Measured properties

## NaOH(H2O) (298 K)
Experimental results
formation enthalpy: -735 kJ/mol

## OsO4
Experimental results
formation enthalpy: -391.25 kJ/mol